Measured properties

## In0.52Al0.48As (approximate, low temperature, type II alignment, with InP)
Measured results
size of the conduction band offset: 390 meV

## Al0.48In0.52As (film, inverse interface, InP grown on AlInAs, MBE, with InP, Al0.48In0.52As's edge is higher)
Measured results
size of the conduction band offset: 322 meV

## Ga0.47In0.53As (with Al0.48In0.52As)
Measured results
size of the conduction band offset: 500 meV

## InAs0.52P0.48 (film, strained quantum well, with InP)
Measured results
size of the conduction band offset: 160 meV